Reported measurements

| composition | density [g/cm³], measured |
|---|---|
| Co3Se4 (Fd-3m, bornhardtite) | 6.17 |
| NbC (fcc) | 7.79 |
| KMg2B11O19(H2O)9 (kaliborite) | 2.127 |
| Ni (298 K) | 8.905 |
| NaMg3Al6(BO3)3Si6O18(OH)4 (dravite) | 3.05 |
| K2BaB8O14(H2O)14 (298 K) | 2.04 |
| AgSbS2 (C2/c, miargyrite) | 5.26 |
| CaB3O5(OH) (P21/c, fabianite) | 2.77 |
| Gd (P63/mmc, hcp, 298 K) | 7.895 |
| Mg3Cr2(SiO4)3 (Ia-3d, knorringite (garnet)) | 3.83 |
| Ca5(PO4)3(OH) (apatite) | 3.1 |
| LiFePO4 (triphyline, Fe end member, specific gravity) | 3.58 |
| Zr2Be17 (powder) | 3.15 |
| S (native sulphur, 290 K) | 2 |
| BaGa2SiSe6 (trigonal, calculated from X-ray cell) | 4.984 |
| AlN (hexagonal) | 3.261 |